CsInSn2S6's forbidden gap is about 2.47 eV. The forbidden gap of CdTl2SnSe4 is approximately 1.39 eV. InSn is a metal, with no forbidden gap. La3SnGa5O14 ($E_g$ = 4.6 eV) is a wide-gap material.